Measured properties

- Al2O3 (polycrystal, liquid metal, with U): work of adhesion (experimental) 0.429 J/m²
- HfB2 (liquid metal, argon, with Fe): work of adhesion (experimental) 1.53 J/m²
- BeO (liquid metal, with Ni): work of adhesion (experimental) 0.187 J/m²
- SiC (ceramic, liquid metal, hot-pressed SiC, with Co, 1803 K): work of adhesion (experimental) 1.696 J/m²
- C (graphite, liquid metal, with Ga, 373 K): work of adhesion (experimental) 0.18 J/m²
- C ((111) face, diamond, liquid metal, face roughness Ra 0.051 um, with Ag, 1373 K): work of adhesion (experimental) 0.154 J/m²
- SiO2 (liquid metal, in high vacuum, with Sn, 1423 K): work of adhesion (experimental) 0.198 J/m²
- MgO ((100) face, liquid metal, from contact angle, with Sn, 873 K): work of adhesion (experimental) 0.121 J/m²
- SiC (ceramic, liquid metal, hot-pressed SiC, with Ag, 1283 K): work of adhesion (experimental) 0.191 J/m²
- BN (cubic, liquid metal, with Ge, 1373 K): work of adhesion (experimental) 0.175 J/m²
- C (diamond, liquid metal, with Sn, 1423 K): work of adhesion (experimental) 0.21 J/m²
- SiC (ceramic, liquid metal, SiC hot-pressed with small B4C addition, with Fe, 1873 K): work of adhesion (experimental) 2.333 J/m²
- SiO2 (monolayer graphene on silicon oxide, with C): work of adhesion (experimental) 0.45 J/m²
- C (graphite, liquid metal, with Fe, 1823 K): work of adhesion (experimental) 3.06 J/m²
- C (diamond, liquid alloy, with Ag0.999Ti0.001, 1273 K): work of adhesion (experimental) 1.555 J/m²
- CaO (liquid metal, with Ni): work of adhesion (experimental) 0.697 J/m²
- SiO2 (solid metal, with Cu, 1273 K): work of adhesion (experimental) 1.44 J/m²
- BN (cubic, liquid alloy, Sn + 1.5 wt.% Ti, in vacuum, with Sn0.964Ti0.036, 1073 K): work of adhesion (experimental) 0.93 J/m²
- Mo2B5 (liquid metal, with Co): work of adhesion (experimental) 3.46 J/m²
- C (graphite, liquid metal, carbon-free melt, non-equilibrium contact, with Rh, 2273 K): work of adhesion (experimental) 3.185 J/m²
- Al2O3 ((0001) face, liquid metal, with Ti): work of adhesion (experimental) 2.01 J/m²
- B4C (liquid metal, with Ge, 1373 K): work of adhesion (experimental) 0.255 J/m²
- Cu (liquid metal, 200 K above melting, no ultrasound, with Sn0.144Pb0.856): work of adhesion (experimental) 0.813 J/m²
- Al2O3 (liquid metal, with Ag): work of adhesion (experimental) 0.325 J/m²